Experimental results

formula, source, saturation moment per atom [μB]
"Sr1.8Eu0.2FeMoO6 (Fm-3m, cubic double perovskite, 23.09% Fe/Mo antisite defects, 100 K)", lab-measured, 0.21
"Co (P63/mmc, hcp, magnetic easy direction, along c)", lab-measured, 1.7
"Gd2Fe14C (in a field of 8 T, 5 K)", lab-measured, 1.1
"Y2Fe17C2.5 (P63/mmc, Th2Ni17 type, C content approximate, 4.2 K)", lab-measured, 1.7
"Cr0.05Ni0.7Fe2.25O4 (Fd-3m, spinel, 10 K)", lab-measured, 0.38
TiBe1.6Cu0.4 (from spontaneous magnetization), lab-measured, 0.077
"MnCr1.2Al0.8O4 (Fd-3m, spinel, 0 K)", lab-measured, 0.2
"PuFe2 (Fd-3m, C15 Laves (MgCu2 type))", lab-measured, 0.77